Reported measurements

[experimental] NaMgF3 (orthorhombic perovskite, 298 K): elastic constant C23 = 43.1 GPa
[experimental] Al6Si2O13 (mullite): elastic constant C23 = 121.9 GPa
[experimental] K2SO4 (orthorhombic, 293 K): elastic constant C23 = 19.9 GPa
[experimental] CaCO3 (R-3c, calcite): elastic constant C23 = 53.4 GPa
[experimental] PbMg0.24Nb0.48Ti0.28O3 (PMN-28%PT, orthorhombic-type constants, constant electric field): elastic constant C23 = 95.5 GPa